Reported measurements

In the laboratory, Mo2BC shows a superconducting temperature of 7.2 K. In the laboratory, Nb3Ge (Pm-3n, A15, as-deposited, sample contains impurity phases) shows a superconducting temperature of 19.7 K. In the laboratory, GaV4 shows a superconducting temperature of 10.1 K. In the laboratory, LuRh1.2Sn4 (film, sputtered, annealed at 525 °C, RRR 11) shows a superconducting temperature of 3.8 K. According to lab measurements, Y0.5La0.5B6 (powder, contains 0.2 at% Fe impurity) has a superconducting temperature of 3.3 K. According to lab measurements, Bi2K has a superconducting temperature of 3.57 K. In the laboratory, Hg3Mg5 (D8_8 (Mn5Si3 type)) shows a superconducting temperature of 0.48 K. According to lab measurements, Nb0.05V0.5Ti0.45 (Im-3m, β (bcc)) has a superconducting temperature of 7.4 K. According to lab measurements, Tl2Ba2Ca2Cu3O10 (Tl-2223, zero pressure, not optimally doped) has a superconducting temperature of 99.5 K. In the laboratory, V3Si (Pm-3n, polycrystal, A15, unirradiated, unannealed, with V5Si3 precipitates) shows a superconducting temperature of 16.82 K. In the laboratory, FeSe (11-phase, tetragonal) shows a superconducting temperature of 8 K. According to lab measurements, Nb3Ga (Pm-3n, A15) has a superconducting temperature of 21 K. In the laboratory, Sr3Ir4Sn13 (Pr3Rh4Sn13 type, cP40) shows a superconducting temperature of 5.1 K. In the laboratory, Nb3Ge (Pm-3n, Cr3Si type, within homogeneity range, Ge-deficient) shows a superconducting temperature of 6.9 K. According to lab measurements, Zr0.2Nb0.8 (approximate value, maximum of alloy system) has a superconducting temperature of 11 K. In the laboratory, YBa2Cu3O6.9F0.11 (transition midpoint) shows a superconducting temperature of 90 K. In the laboratory, Nb3Sn (zero applied pressure) shows a superconducting temperature of 17.09 K. In the laboratory, TiN (Fm-3m, B1 (NaCl type), about 0% nonmetal vacancies) shows a superconducting temperature of 5.5 K. According to lab measurements, Cu1.8Mo6S8 has a superconducting temperature of 10 K. According to lab measurements, La1.94Sr0.06CuO4 has a superconducting temperature of 14 K. In the laboratory, Tl2Ba2CaCu2O8 (tetragonal, 2212) shows a superconducting temperature of 110 K. According to lab measurements, Hg (solid, isotopically varied, average atomic mass 199.5 u) has a superconducting temperature of 4.185 K. In the laboratory, B2Ru3Th (CaCu5 type) shows a superconducting temperature of 1.79 K. According to lab measurements, Ba2YRu0.9Cu0.1O6 (ceramic, double perovskite, zero resistance) has a superconducting temperature of 30 K. In the laboratory, Al2CMo3 shows a superconducting temperature of 10.2 K. In the laboratory, Bi2Sr2CaCu2O8 (Bi2212, optimally doped, oxygen content 8+delta) shows a superconducting temperature of 89 K. According to lab measurements, YBa2Cu3O6.6 (broad transition, oxygen-deficient sample) has a superconducting temperature of 44 K. According to lab measurements, MoC (α) has a superconducting temperature of 9.95 K. According to lab measurements, W (film, thin film) has a superconducting temperature of 5.5 K. According to lab measurements, NbC (Fm-3m, NaCl B1 type) has a superconducting temperature of 12 K. According to lab measurements, BiSr2CaCu2O7 (Bi-1212, highest reported, nominal oxygen content) has a superconducting temperature of 102 K. In the laboratory, Nb3Se4 (P63/m, Nb3Te4 type) shows a superconducting temperature of 2 K.